| formula | ordered moment [μB], measured |
|---|---|
| Fe5Ge3 (P63/mmc, B8_2, 2d site, for Fe, 0 K) | 1.9 |